RbI (from heat capacity near T = half theta, calorimetric) by measurement -> Debye temperature 115 K
Al (Fm-3m, fcc, calorimetric) by measurement -> Debye temperature 390 K
LiF (Fm-3m, NaCl structure, from elastic constants, zero pressure, elastic) by measurement -> Debye temperature 697.4 K
Bi (low-temperature limit, calorimetric, 0 K) by measurement -> Debye temperature 119 K